Laboratory data

Hg (solid) | lab-measured | bulk modulus 38 GPa
Mg2SiO4 (Pnma, olivine, 298 K) | lab-measured | bulk modulus 129 GPa
NaI (Fm-3m) | lab-measured | bulk modulus 16 GPa
N2 (cubic δ, high-pressure phase, extrapolated to zero pressure) | lab-measured | bulk modulus 2.7 GPa
YBa2Cu3O6.78 (oxygen content roughly estimated) | lab-measured | bulk modulus 115 GPa
Fe0.924O (Fm-3m, wustite (B1), K' fixed at 4.0, 298 K) | lab-measured | bulk modulus 142 GPa
La1.85Sr0.15CuO4 (powder, from ambient and 0.6 GPa data, pressure known to 5%) | lab-measured | bulk modulus 170 GPa
MgSiO3 (perovskite) | lab-measured | bulk modulus 264 GPa
KCl (polycrystal, cubic, polycrystalline average calculated from single-crystal elastic data, 293 K) | lab-measured | bulk modulus 18 GPa
Ge | lab-measured | bulk modulus 77 GPa
Yb (298 K) | lab-measured | bulk modulus 15 GPa
PbZrO3 (orthorhombic (I), Birch-Murnaghan fit with K' fixed at 4) | lab-measured | bulk modulus 154 GPa